Laboratory data

composition & method & density [g/cm³] \\
\hline
Na2GeSe3 (monoclinic, second modification, experimental density) & experiment & 3.76 \\
W (metal wire) & experiment & 19.3 \\
Mg (polycrystal, 98.5% pure powder, sintered and extruded, 0.13% porosity) & experiment & 1.74 \\
Mn3Al2(SiO4)3 (Ia-3d, garnet (spessartine)) & experiment & 4.16 \\
Y & experiment & 4.4 \\
S (α, orthorhombic, 298 K) & experiment & 2.086 \\
Si (Fd-3m, diamond, 293 K) & experiment & 2.336 \\
(NH4)3CoCl5 (Pnma, powder) & experiment & 1.77 \\
LuAlO3 (perovskite, Ce-doped scintillator) & experiment & 8.4 \\
(PbCO3)2Pb(OH)2 (powder, pigment, specific gravity) & experiment & 6.7 \\
Ta2C (P-3m1, Mo2C type) & experiment & 15.05 \\
Mn2O3 (tetragonal) & experiment & 4.5 \\